Experimental results

In the laboratory, LiNbO3 shows a piezoelectric coefficient e16 of -2.4 C/m².